Measured properties

composition & method & unit cell \\
\hline
HgBa2Ca2Cu3O8 (P4/mmm, Hg-1223) & experiment & c = 15.784 Å \\
Cs2ZnGe3S8 (monoclinic) & experiment & a = 7.262 Å, b = 16.98 Å, c = 12.623 Å \\